Measured properties

Measurements on PrCo2Si2 (I4/mmm) yield a Curie-Weiss temperature of -15 K.

By experiment, one obtains for EuY2S4 (I-43d, Th3P4 type) a Curie-Weiss temperature of 14 K.

By experiment, one obtains for ErPd2Sn (Fm-3m, L2_1 (Heusler)) a Curie-Weiss temperature of -5.8 K.

By experiment, one obtains for DyAl2 (Fd-3m, C15) a Curie-Weiss temperature of 64 K.

Measurements on Dy2O3 yield a Curie-Weiss temperature of -16 K.

Measurements on Ge0.5Mn0.5Te yield a Curie-Weiss temperature of 156 K.

Measurements on RbCuCl3 (β, along c) yield a Curie-Weiss temperature of 2 K.

Measurements on Ag2NiFeF7 yield a Curie-Weiss temperature of -61 K.

Measurements on HoNi1.09Al0.91 (P-62m, Fe2P type) yield a Curie-Weiss temperature of 12 K.

By experiment, one obtains for CeIr3Si2 (Imma, polycrystal, ErRh3Si2 type, Curie-Weiss fit 100-300 K) a Curie-Weiss temperature of -32 K.

Measurements on CrF3 yield a Curie-Weiss temperature of -124 K.

Measurements on PrNi2As2 (LT) yield a Curie-Weiss temperature of 3 K.

Measurements on Na4Ir3O8 (printed as magnitude, antiferromagnetic coupling) yield a Curie-Weiss temperature of -650 K.

Measurements on Na3Ni2SbO6 (C2/m, polycrystal, approximate, Curie-Weiss fit above 100 K) yield a Curie-Weiss temperature of 12 K.

By experiment, one obtains for Tm (P63/mmc, hcp, along a) a Curie-Weiss temperature of -17 K.

Measurements on BiMn2O5 (orthorhombic) yield a Curie-Weiss temperature of -236 K.